{"formula": "LiNbO3 (piezoelectrically stiffened (constant D), along a)", "source": "experimental", "transverse speed of sound [km/s]": 4.8}
{"formula": "(Mg0.93Fe0.07)2SiO4 (olivine)", "source": "experimental", "transverse speed of sound [km/s]": 4.89}
{"formula": "Mg2SiO4 (spinel, VRH aggregate from single-crystal moduli, 298 K)", "source": "experimental", "transverse speed of sound [km/s]": 5.77}
{"formula": "Zn4Si2O7(OH)2(H2O) (Imm2, hemimorphite, isotropic aggregate, Hashin-Shtrikman average, 298 K)", "source": "experimental", "transverse speed of sound [km/s]": 2.77}
{"formula": "Si (Fd-3m, diamond, [1-10] polarization, along [110])", "source": "experimental", "transverse speed of sound [km/s]": 4.693}
{"formula": "HgTe (along [100], 290 K)", "source": "experimental", "transverse speed of sound [km/s]": 1.62}
{"formula": "W (isotropic average from single-crystal elastic constants, 300 K)", "source": "experimental", "transverse speed of sound [km/s]": 2.884}
{"formula": "SiO2 (β-quartz, along c, 853 K)", "source": "experimental", "transverse speed of sound [km/s]": 3.78}
{"formula": "Na0.76Ca0.24Al1.24Si2.76O8 (plagioclase, displacement along [0-11], along [011])", "source": "experimental", "transverse speed of sound [km/s]": 4.62}
{"formula": "Fe2.43Mg0.42Ca0.12Mn0.03Al2Si3O12 (Ia-3d, polycrystal, garnet, Hill average from single-crystal data)", "source": "experimental", "transverse speed of sound [km/s]": 4.77}
{"formula": "In", "source": "experimental", "transverse speed of sound [km/s]": 0.91}
{"formula": "RbCdF3 (Pm-3m, cubic perovskite, Hill average of single-crystal elastic constants, 298 K)", "source": "experimental", "transverse speed of sound [km/s]": 2.274}
{"formula": "Mg1.76Fe0.24SiO4 (olivine)", "source": "experimental", "transverse speed of sound [km/s]": 4.8}
{"formula": "CaCO3 (R-3c, calcite, Hill average of single-crystal stiffnesses, 298 K)", "source": "experimental", "transverse speed of sound [km/s]": 3.425}
{"formula": "CdI2 (P-3m1, CdI2 type, Hill average of single-crystal elastic constants, 298 K)", "source": "experimental", "transverse speed of sound [km/s]": 1.224}
{"formula": "Be (hexagonal, along c, 293 K)", "source": "experimental", "transverse speed of sound [km/s]": 9.11}
{"formula": "LiIn (along [111], 293 K)", "source": "experimental", "transverse speed of sound [km/s]": 1.62}
{"formula": "Ni (polycrystal)", "source": "experimental", "transverse speed of sound [km/s]": 2.989}
{"formula": "LiTaO3 (quasi-shear, polarised along [001], along [100], 293 K)", "source": "experimental", "transverse speed of sound [km/s]": 4.21}
{"formula": "Sb (293 K)", "source": "experimental", "transverse speed of sound [km/s]": 1.73}
{"formula": "NaCl (isotropic average from single-crystal constants, 450 K)", "source": "experimental", "transverse speed of sound [km/s]": 2.514}
{"formula": "MgO", "source": "experimental", "transverse speed of sound [km/s]": 5.9974}
{"formula": "Mg0.8Fe0.2SiO3 (bronzite (orthopyroxene), displacement along [001], along [100])", "source": "experimental", "transverse speed of sound [km/s]": 4.745}
{"formula": "MoS2 (molybdenite)", "source": "experimental", "transverse speed of sound [km/s]": 1.85}